| compound | Néel temperature [K], experimental |
|---|---|
| CrTiO3 (R-3c, corundum) | 135 |
| NiS (first-order, coincides with semiconductor-metal transition, sensitive to stoichiometry) | 264 |
| YMnO3 (orthorhombic, Mn moment ordering) | 42 |
| LaMn3Cr4O12 (AA'3B4O12 perovskite, approximate, Mn3+ ordering) | 50 |
| LiFePO4 (Pnma, olivine) | 50 |
| Cr (Im-3m, bcc) | 308 |
| MnS (cubic) | 150 |
| Mn3PtN0.03 (approximate) | 530 |
| NdSe | 11 |
| ErFeO3 (Pnma, orthorhombic perovskite, Fe sublattice, G-type with slight canting) | 636 |
| Pr1.92Ce0.08CuO4 (as-grown (unreduced), Cu moment ordering) | 170 |
| TiFe2 (P63/mmc, hexagonal Laves (MgZn2 type)) | 275 |
| CrSBr (Pmmn, exfoliated bilayer, not bulk) | 150 |
| Cu2FeGeS4 | 12 |
| NaMn2O4 (Pnma, polycrystal, CaFe2O4 type, bulk magnetic transition; no muon oscillation below it) | 39 |
| MnBr2 (up-up-down-down order) | 2 |
| CoO (fcc) | 291 |
| KCuF3 (approximate, A-type antiferromagnet) | 38 |
| (Fe0.78Rh0.22)2O3 (R-3c, corundum) | 805 |
| LuBaCo4O7 | 47 |
| DyFeO3 (Pnma, orthorhombic perovskite (Pbnm), Fe sublattice, weakly ferromagnetic by canting, for Fe) | 650 |
| FeS (NiAs type) | 588 |
| CoSiF6(H2O)6 | 0.2 |
| Dy0.5Ho0.5 | 157 |
| EuTe4 (film, ~40 nm epitaxial film on Si(100)) | 7.1 |
| Cr0.98Os0.02 | 566 |
| ZnFe2O4 (Fd-3m, normal spinel) | 10 |
| Sm (lower of two transitions) | 14 |
| Ba2FeSbO6 (hexagonal perovskite) | 12 |
| Ho (onset of helical order) | 133 |
| KFeF3 | 115 |
| Cr (bcc) | 310 |